KClO₄
Forbidden gap: 6.0 eV

KSmGeSe₄
Forbidden gap: 2.2 eV